Values from experiment

## Gd (β, cI2, phase stable above 1262 C)
Measured results
unit cell: a = 4.06 Å

## Cs2CdSn3Se8 (orthorhombic)
Measured results
unit cell: a = 7.93 Å, b = 12.73 Å, c = 18.54 Å

## HgF2 (Fm-3m, fluorite type (C1))
Measured results
unit cell: a = 5.55 Å

## Ag2HgSnS4 (wurtzite-stannite)
Measured results
unit cell: b = 7.03 Å

## S (R-3, rhombohedral S6 (cyclo-S6), 183 K)
Measured results
unit cell: a = 10.77 Å, c = 4.22 Å

## Pb10(PO4)6(OH)2 (P63/m, apatite)
Measured results
unit cell: c = 7.43 Å

## Nd2BaCu3O7 (orthorhombic Nd213, high-temperature modification, subcell value, true a is doubled; in air, oxygen content approximate, 1273 K)
Measured results
unit cell: a = 3.95 Å

## NaKThF6 (P-3, hexagonal)
Measured results
unit cell: c = 7.89 Å

## Rh2FeSb (tetragonally distorted Heusler, axis of the distorted Heusler cell)
Measured results
unit cell: a = 5.75 Å

## MgMn2F6 (P42/mnm, rutile)
Measured results
unit cell: a = 4.77 Å, c = 3.21 Å

## La2CuO4 (orthorhombic, distorted K2NiF4 type, reported as Abma, a < b)
Measured results
unit cell: c = 13.15 Å

## Mg (hexagonal)
Measured results
unit cell: a = 3.2 Å, c = 5.2 Å

## CoSe (P63/mmc, NiAs type, 298 K)
Measured results
unit cell: a = 3.62 Å, c = 5.29 Å

## V3P (P42/n, powder, ε1 type)
Measured results
unit cell: a = 9.39 Å, c = 4.76 Å

## (Pr0.9La0.1)2(Ni0.74Cu0.21Ga0.05)O4.0154 (I4/mmm, K2NiF4 type, 1288.8 K)
Measured results
unit cell: a = 3.88 Å, c = 12.74 Å

## Yb5Ga2Sb6 (orthorhombic)
Measured results
unit cell: a = 7.29 Å

## HoFeSi (P4/nmm, PbFCl type)
Measured results
unit cell: a = 3.94 Å, c = 6.77 Å

## AlO(OH) (boehmite)
Measured results
unit cell: a = 12.2 Å, b = 3.69 Å, c = 2.85 Å

## GdBO3 (P63/mmc, hexagonal pseudo-vaterite)
Measured results
unit cell: a = 3.83 Å, c = 8.89 Å

## PrP (Fm-3m, NaCl type, structure type probable)
Measured results
unit cell: a = 5.86 Å

## UNi2 (P63/mmc, MgZn2 type)
Measured results
unit cell: a = 4.95 Å, c = 8.23 Å

## Sr21Ga3N17 (monoclinic)
Measured results
unit cell: a = 6.62 Å, b = 6.48 Å, c = 20.06 Å

## NiU3O10 (preliminary, monoclinic cell, beta about 91 deg)
Measured results
unit cell: a = 7.53 Å, b = 6.54 Å, c = 16.13 Å

## Lu2Fe14BH2.3 (P42/mnm, 298 K)
Measured results
unit cell: a = 8.76 Å, c = 11.96 Å

## Th (α, cF4)
Measured results
unit cell: a = 5.08 Å

## KMgF3 (Pm-3m, cubic perovskite)
Measured results
unit cell: a = 3.98 Å

## Cs2LiEuCl6 (Fm-3m, elpasolite (cubic K2NaAlF6 type))
Measured results
unit cell: a = 10.55 Å

## TlH2PO4 (I (paraelectric, monoclinic), 298 K)
Measured results
unit cell: a = 14.34 Å, b = 4.51 Å, c = 6.52 Å

## PbLi (bcc, 544 K)
Measured results
unit cell: a = 3.57 Å

## Co9S8 (Fm-3m, cobalt pentlandite, natural mineral, some Fe and Ni replacing Co)
Measured results
unit cell: a = 9.97 Å

## In2O3 (film, cubic, thermal oxide layer on CuInSe2)
Measured results
unit cell: a = 10.13 Å

## NaTaO3 (perovskite, slightly distorted cubic, pseudocubic cell, 298 K)
Measured results
unit cell: a = 3.88 Å